- RbSr2I5 (Eu-doped): density (measured) 4.55 g/cm³
- Fe1.87La2S5 (Cmc21, X-ray density, Fe-vacancy superstructure): density (measured) 4.83 g/cm³
- Mg2SiO4 (forsterite, specific gravity): density (measured) 3.22 g/cm³
- K3Sb (P63/mmc, hexagonal, calculated density): density (measured) 2.35 g/cm³
- Hg3S2ZrCl6 (monoclinic, X-ray density): density (measured) 5.13 g/cm³
- CuFe2(SO4)4(H2O)6 (ransomite): density (measured) 2.63 g/cm³
- CuFe2O4 (spinel, quenched): density (measured) 5.42 g/cm³
- Ce2Ti3O8.4 (perovskite type): density (measured) 5.39 g/cm³
- As: density (measured) 5.6 g/cm³
- Na2Nb4O11 (C2/c): density (measured) 4.82 g/cm³
- Na9Sb(Ge2Se6)2 (monoclinic, X-ray density): density (measured) 3.992 g/cm³
- Ti2S: density (measured) 4.8 g/cm³
- CaAl2Si2O8 (P21, svyatoslavite, monoclinic): density (measured) 2.7 g/cm³
- InPS4 (tetragonal): density (measured) 3.16 g/cm³
- CuSeO4(H2O)5 (triclinic): density (measured) 2.559 g/cm³
- Dy6NiGe2S14 (hexagonal, X-ray density from lattice parameters): density (measured) 5.696 g/cm³
- Al2O3 (whisker): density (measured) 3.98 g/cm³
- Li7Cd4.5Ge4Se16 (orthorhombic, calculated from X-ray cell, 153 K): density (measured) 4.453 g/cm³
- BeBr2 (298 K): density (measured) 3.5 g/cm³
- WC (fibre or wire, from specific gravity): density (measured) 15.7 g/cm³
- PbCrO4 (crocoite, given as specific gravity): density (measured) 6.12 g/cm³
- BeO (P63mc, ceramic, wurtzite, guideline value, technical ceramic): density (measured) 3.01 g/cm³
- FeSbBiS4 (garavellite, X-ray density for ideal formula): density (measured) 5.64 g/cm³
- Na2SbF5 (orthorhombic): density (measured) 3.541 g/cm³